Task: give the experimental result for NaAlSi3O8 (low albite, x2 parallel to b, x1 perpendicular to b and c).
Answer: elastic constant C46 -7.2 GPa